[lab-measured] Cu2ZnSiS4 (Pmn21, wurtz-stannite, 300 K): smallest direct gap = 3.32 eV
[lab-measured] Mo0.8W0.2Se2 (A exciton transition energy, exciton binding not added, piezoreflectance, 300 K): smallest direct gap = 1.55 eV
[lab-measured] BaS (Fm-3m, NaCl type, direct gap at X point, 2 K): smallest direct gap = 3.94 eV
[lab-measured] SnS (film, orthorhombic, p-type, chemical bath deposited): smallest direct gap = 1.18 eV
[lab-measured] Si (approximate): smallest direct gap = 3.5 eV
[lab-measured] Pb0.9Mn0.1Te (Fm-3m, 6.5e+17 carriers per cm³, NaCl type, p-type, optical, 298 K): smallest direct gap = 0.49 eV
[lab-measured] GaP (0 K): smallest direct gap = 2.9 eV
[lab-measured] BiOCl (optical absorption, 298 K): smallest direct gap = 3.5 eV
[lab-measured] FeSi2 (film, β, approximate, epitaxial on Si(111), optical absorption): smallest direct gap = 0.86 eV
[lab-measured] AlP: smallest direct gap = 3.62 eV
[lab-measured] Pb5Bi12Se23: smallest direct gap = 0.38 eV
[lab-measured] GaP (Γ15v-Γ1c transition): smallest direct gap = 2.7 eV